| composition | Curie-Weiss temperature [K], experimental |
|---|---|
| CsNiCl3 | -69 |
| CoTiO3 (R-3) | -9.3 |
| U0.4Y0.6Ga2 (P6/mmm, AlB2 type) | 13 |
| La0.8Sr1.2CoO4 (powder, K2NiF4 type, Curie-Weiss fit above 600 K) | -250 |